formula, source, Debye temperature [K]
Tl2Ba2CaCu2O8 (calorimetric), measured, 260